Values from experiment

compound, source, refractive index
"GaAs (amorphous, film, flash-evaporated, annealed to 280 °C)", measured, 3.65
"Rb2UO2(SO4)2(H2O)2 (at 589 nm, least principal value)", measured, 1.568
"BaTiO3 (at 589 nm, middle principal value)", measured, 2.401
"K2SO4 (at 589 nm, least principal value)", measured, 1.4935